Rb4Pu(SO4)4(H2O)2 (at 589 nm, middle principal value) | lab-measured | refractive index 1.539
CaCO3 (R-3c, at 589 nm, calcite, mean of the principal indices) | lab-measured | refractive index 1.601
LiAlSi2O6 (at 589 nm, spodumene, single value for birefringent crystal) | lab-measured | refractive index 1.66
CsAlOCO3(H2O)2 (at 589 nm, greatest principal value) | lab-measured | refractive index 1.547
CdSe (P63mc, at 1400 nm, wurtzite, in the basal plane, 300 K) | lab-measured | refractive index 2.5
MnAl2(SO4)4(H2O)22 (at 589 nm, apjohnite, greatest principal value) | lab-measured | refractive index 1.482
KNiF3 (at 589 nm) | lab-measured | refractive index 1.477
Ba5(PO4)3Cl (at 589 nm, hexagonal, in the basal plane) | lab-measured | refractive index 1.701